Experimental results

In the laboratory, Ag2Al (hcp) shows an elastic constant C12 of 85 GPa.